| formula | optical gap [eV], experimental |
|---|---|
| ZnO (film, undoped, spray pyrolysis film) | 3.47 |
| SnO2 (film, direct allowed, 373 nm thick on quartz, UV-VIS transmission Tauc plot) | 3.56 |
| InAs (bulk material) | 0.4 |
| AgGaGeS2Se2 (200 K) | 2.44 |
| AlN (straight-line fit of absorption coefficient squared, optical absorption, 300 K) | 6.2 |
| Si (amorphous, film, Tauc gap, evaporated, unhydrogenated film) | 1.4 |
| LaFe0.5Mo0.5O3 (ceramic, direct allowed transition, diffuse reflectance Tauc plot, 298 K) | 2.03 |
| TiO2 (P42/mnm, rutile, optical, in the basal plane, 298 K) | 3.06 |
| As2Se3 (amorphous, optical absorption edge) | 1.7 |
| Al2O3 (R-3c, film, α, transmittance cutoff, film converted from γ by heating to 1500 K, VUV transmittance, 298 K) | 8.8 |
| CeOs4P12 (Im-3, filled skutterudite, optical) | 0.3 |
| Bi12O15Cl6 (powder, indirect, nanosheets about 20 nm thick, diffuse reflectance Tauc plot, 298 K) | 2.36 |